Measured properties

[measured] C (amorphous, film, ta-C, deposited at 60 A arc current): density = 3.067 g/cm³
[measured] Pb (fcc, 293 K): density = 11.36 g/cm³